Reported measurements

[measured] LiIO3 (298 K): band gap = 4.0 eV
[measured] GaAs (film, epilayer on Si under biaxial tensile strain 1.7e-3, to heavy-hole band, exciton binding energy added, photoluminescence excitation, 4.5 K): band gap = 1.49 eV
[measured] Cd0.07Zn0.93O (P63mc, film, wurtzite): band gap = 2.99 eV
[measured] PbWO4 (powder): band gap = 3.9 eV